Values from experiment

[measured] TlInGeSe4 (monoclinic, calculated from X-ray cell): density = 5.653 g/cm³
[measured] AgAlSe2 (I-42d, chalcopyrite): density = 5.07 g/cm³
[measured] KAl(SO4)2: density = 2.75 g/cm³
[measured] Ca3Fe2(SiO4)3 (garnet, demantoid gem variety, specific gravity): density = 3.84 g/cm³
[measured] HgPt3O6: density = 12.33 g/cm³
[measured] PbTeO3 (plumbotellurite, α, orthorhombic): density = 7.2 g/cm³
[measured] AmF4 (monoclinic, 298 K): density = 7.23 g/cm³
[measured] In (printed as specific gravity): density = 7.31 g/cm³
[measured] Zn4Sb3 (β): density = 6.2 g/cm³
[measured] Fe2O3 (R-3c, hematite): density = 5.24 g/cm³
[measured] SnO2 (P42/mnm, cassiterite, 299 K): density = 6.992 g/cm³
[measured] FeS2 (pyrite): density = 5.02 g/cm³
[measured] Fe0.78Ni0.19Co0.03Sb1.71As0.26Te0.03 (seinäjokite, calculated from cell): density = 7.938 g/cm³
[measured] Ag8SiS6 (orthorhombic): density = 6.124 g/cm³
[measured] MnFe4(PO4)3(OH)5 (frondelite): density = 3.45 g/cm³
[measured] Sr(NO2)2(H2O) (hexagonal, 273 K): density = 2.408 g/cm³
[measured] Hg4Cl2O3 (kleinite): density = 7.93 g/cm³
[measured] PtBr2: density = 6.652 g/cm³
[measured] CsTeF5 (Pnma, orthorhombic): density = 4.12 g/cm³
[measured] Am (α, hexagonal, 293 K): density = 13.67 g/cm³
[measured] CuO (298 K): density = 6.5 g/cm³
[measured] Ho (P63/mmc, hcp, 298 K): density = 8.79 g/cm³
[measured] P4O10 (hexagonal): density = 2.28 g/cm³
[measured] NaI (initial density of shock-compression sample): density = 3.64 g/cm³
[measured] CaB2O4 (II, high-pressure form made at 12-15 kbar): density = 2.885 g/cm³
[measured] MgF2 (tetragonal): density = 3.15 g/cm³
[measured] CuSe (klockmannite (deformed covellite type), 298 K): density = 6.122 g/cm³
[measured] LiI (given as specific gravity): density = 4.06 g/cm³
[measured] SiO2 (amorphous, fused silica, 99.9% fused silica): density = 2.2 g/cm³
[measured] SrCO3 (Pnma, strontianite, specific gravity of natural mineral): density = 3.75 g/cm³
[measured] NaBi(MoO4)2 (scheelite type): density = 5.71 g/cm³
[measured] KAlSiO4 (P6322, kaliophilite, natural, 298 K): density = 2.65 g/cm³